{"formula": "Cu3N (Pm-3m, anti-ReO3 type, 130 K)", "source": "experimental", "unit cell": "a = 3.814 Å"}
{"formula": "Sr2ZnGe2OS6 (tetragonal)", "source": "experimental", "unit cell": "a = 9.411 Å"}
{"formula": "HoNiAl (P-62m, ZrNiAl type)", "source": "experimental", "unit cell": "a = 6.991 Å, c = 3.83 Å"}
{"formula": "CaY0.5Ta0.5O3 (monoclinic perovskite)", "source": "experimental", "unit cell": "a = 4.03 Å, b = 4.02 Å, c = 4.03 Å"}
{"formula": "AlCo (Pm-3m, CsCl type)", "source": "experimental", "unit cell": "a = 2.86 Å"}
{"formula": "(NH4)Fe(PO4)(H2O) (powder, orthorhombic)", "source": "experimental", "unit cell": "a = 5.66 Å, b = 8.825 Å, c = 4.826 Å"}
{"formula": "Cu8Bi12S22 (hodrushite, A2/m setting)", "source": "experimental", "unit cell": "a = 27.205 Å, b = 3.927 Å, c = 17.575 Å"}
{"formula": "U (α)", "source": "experimental", "unit cell": "a = 2.853 Å, b = 5.865 Å, c = 4.955 Å"}
{"formula": "Mg2Ni (Ca)", "source": "experimental", "unit cell": "a = 5.18 Å, c = 13.19 Å"}
{"formula": "RbBi2Ti2NbO10", "source": "experimental", "unit cell": "a = 5.417 Å, b = 5.459 Å, c = 30.491 Å"}
{"formula": "Mg0.75Mn0.25Fe2O4 (Fd-3m, spinel, fraction of Mg on A sites 0.24)", "source": "experimental", "unit cell": "a = 8.424 Å"}
{"formula": "Sm3Si1.25Se7 (hexagonal)", "source": "experimental", "unit cell": "a = 10.417 Å, c = 5.983 Å"}
{"formula": "CuS (P63/mmc, covellite, 298 K)", "source": "experimental", "unit cell": "a = 3.792 Å, c = 16.34 Å"}
{"formula": "CoMgTiO4 (Fd-3m, spinel)", "source": "experimental", "unit cell": "a = 8.445 Å"}
{"formula": "K0.8Co4Sb11Sn (Im-3, powder, filled skutterudite)", "source": "experimental", "unit cell": "a = 9.076 Å"}
{"formula": "(SnSe)1.05MoSe2 (film, misfit layer compound, SnSe subsystem of misfit compound)", "source": "experimental", "unit cell": "a = 6.08 Å"}
{"formula": "Mg2Si2O6 (enstatite)", "source": "experimental", "unit cell": "a = 18.228 Å, b = 8.805 Å, c = 5.185 Å"}
{"formula": "Nb3Al (Im-3m, bcc (A2), metastable, rapidly quenched)", "source": "experimental", "unit cell": "a = 3.274 Å"}
{"formula": "Fe4N (cubic, bulk)", "source": "experimental", "unit cell": "a = 3.795 Å"}
{"formula": "K3Er(SO4)3 (powder, structure type 2, monoclinic)", "source": "experimental", "unit cell": "a = 9.222 Å, b = 14.72 Å, c = 8.999 Å"}
{"formula": "Al8CeCo2 (orthorhombic)", "source": "experimental", "unit cell": "a = 12.41 Å, b = 14.3 Å"}
{"formula": "Ba2EuIrO6 (P63/mmc, 6-layer perovskite)", "source": "experimental", "unit cell": "a = 5.916 Å, c = 14.744 Å"}
{"formula": "Fe2Al5 (orthorhombic)", "source": "experimental", "unit cell": "a = 7.644 Å, b = 6.411 Å, c = 4.22 Å"}
{"formula": "ZrC0.62 (Fm-3m, NaCl type)", "source": "experimental", "unit cell": "a = 4.693 Å"}